Measured properties

Si | lab-measured | Vickers hardness 12 GPa